Values from experiment

Experiments find that Al2O3 (ceramic, 99.5% pure, ac, 6.35 mm thick, 298 K) has a breakdown field of 0.087 MV/cm.
Experiment gives Al2O3 (ceramic, 99.5% pure) a breakdown field of 0.1 MV/cm.
Experiment gives GaAs a breakdown field of 0.21 MV/cm.
Experiments find that SiO2 (amorphous, film, approximate, gate oxide) has a breakdown field of 10 MV/cm.
Experiment gives GaAs a breakdown field of 0.5 MV/cm.
Experiment gives SiC (P63mc, 4H, doping level 2.0e15 cm-3) a breakdown field of 3 MV/cm.
Experiment gives Si3N4 (amorphous, film, LPCVD at 700-800 C, contains 4-8 at.% H) a breakdown field of 10 MV/cm.
Experiments find that BeO has a breakdown field of 0.102 MV/cm.